Reported measurements

According to lab measurements, Gd5Si3 has a unit cell of a = 8.51 Å.